For CaAl₂Si₂, the band gap is zero. The band gap of SiZr₃ is 0 eV, as it is metallic. The band gap in Se (hexagonal) amounts to around 1.8 eV. It takes around 1.32 eV to lift an electron across the band gap of CuIn₅Se₈.